Another example is HgS, with a bandgap of around 2.0 eV. Another example is BiSI, with a bandgap of 1.63 eV.